Measured properties

VP2 (C2/m, As2Nb (Ge2Os) type, shortest, for V-P) was studied experimentally, and its bond length equals 2.4 Å. As measured, Bi4Ge3O12 (shorter of two Bi-O distances, for Bi-O) is found to have a bond length of 2.2 Å. NaI (for Na-I) was studied experimentally, and its bond length equals 3.2 Å. As measured, In2Mo6Se6 (P63/m, Tl2Mo6Se6 type, shortest of the Mo-chalcogen distances, for Mo-Se) is found to have a bond length of 2.6 Å. CdSe (P63mc, wurtzite, for Cd-Se) was studied experimentally, and its bond length equals 2.6 Å. PbO2 (P42/mnm, rutile, mean of Pb-O distances, for Pb-O) was studied experimentally, and its bond length equals 2.2 Å. CePt4Ge12 (Im-3, filled skutterudite, shorter edge of Ge4 ring, for Ge-Ge) was studied experimentally, and its bond length equals 2.5 Å. As measured, BaCu2Si2O7 (Pnma, shortest of several, for Si-O) is found to have a bond length of 1.6 Å.